{"formula": "Na2Mg(B6O8(OH)4)2(H2O)4 (P21/c, aristarainite, mean, tetrahedral B, for B-O)", "source": "measured", "bond length [Å]": 1.47}
{"formula": "CuSO4(H2O)5 (water 2, H1, for O-H)", "source": "measured", "bond length [Å]": 0.94}